LaPd2B2C is metallic, so its band gap is 0 eV. PdP2's band gap is approximately 0.65 eV. What is the band gap of Pd0.5Co0.5? It has none, as it is a metal. Nb2PdSe5 is a metal ($E_g$ = 0 eV).